- Bi0.5Na0.5Ti0.97Mn0.03O3 (film, perovskite, at 100 kHz, sol-gel film on LaNiO3/Si, 298 K): static permittivity (experimental) 401.9
- Al2O3 (ceramic, at 1 kHz to 100 MHz, 99.9 wt% alumina ceramic, second grade): static permittivity (experimental) 10.1
- Ca3NiTa2O9 (ceramic, at microwave frequency): static permittivity (experimental) 22
- ZnO (P63mc, film, wurtzite, in the basal plane): static permittivity (experimental) 7.46